Reported measurements

- Cu0.55Ni0.45 (wrought; nominal 55Cu-45Ni): density (lab-measured) 8.9 g/cm³
- ZrSiO4 (zircon, natural yellow gem, typical value, from specific gravity): density (lab-measured) 4.7 g/cm³
- ZrW2O8 (Pa-3, cubic, disordered, 693 K): density (lab-measured) 5.1268 g/cm³
- Ag2F (P-3m1, trigonal (C6)): density (lab-measured) 8.75 g/cm³
- Co(NH3)6Cl3 (given as specific gravity): density (lab-measured) 1.7016 g/cm³
- InI (Cmcm, TlI type): density (lab-measured) 5.32 g/cm³
- As: density (lab-measured) 5.71 g/cm³
- RhGe1.5S1.5 (skutterudite-type, 298 K): density (lab-measured) 6.09 g/cm³
- Cs2CO3 (298 K): density (lab-measured) 4.2 g/cm³
- Sn (298 K): density (lab-measured) 7.289 g/cm³
- NaBeSb (P63/mmc, Ni2In type, directly measured density): density (lab-measured) 3.71 g/cm³
- Pr1.5Er1.5Si1.67Se7 (hexagonal, X-ray density): density (lab-measured) 6.2075 g/cm³
- U (initial density of shock-compression sample): density (lab-measured) 18.9 g/cm³
- Tl2Cl3 (hexagonal): density (lab-measured) 5.9 g/cm³
- CuCl2(H2O)2 (Pmna, C45): density (lab-measured) 2.53 g/cm³
- Ba(OH)2 (listed as specific gravity): density (lab-measured) 4.495 g/cm³